Values from experiment

[measured] Zn60.68Mg18.28Y21.04 ((Zn,Mg)5RE type, hexagonal): unit cell = a = 9.082 Å, c = 9.416 Å
[measured] SmVO3 (perovskite, cubic or pseudocubic cell): unit cell = a = 3.89 Å